| composition | linear thermal expansion coefficient [10⁻⁶/K], measured |
|---|---|
| BeAl2O4 (alexandrite, lightly Cr-doped, along b) | 6 |
| SiO2 (tridymite, below the low-high transformations, 273 to 393 K) | 13 |
| MgO (293 to 1273 K) | 13.7 |
| Bi | 13.5 |
| Nb (273 to 373 K) | 6.84 |
| SrF2 | 20 |
| RbHSO4 (along a, 200 K) | 60 |
| NaAlSi3O8 (albite, mean coefficient) | 9 |
| Gd (P63/mmc, hcp, 298 K) | 9.7 |
| InAs (F-43m, sphalerite, 300 K) | 4.7 |
| FeB (approximate, 673 to 1273 K) | 12 |
| C (graphite, in the basal plane, 100 K) | -1.07 |